Experiments find that NiO (trigonal, Hill average from single-crystal constants, 296 K) has a Poisson's ratio of 0.278.

Experiment gives SiO2 (amorphous, fused silica, fused silica sample II) a Poisson's ratio of 0.17.